B4C (1s, relative to Fermi level, for B) | measured | core-level binding energy 186.7 eV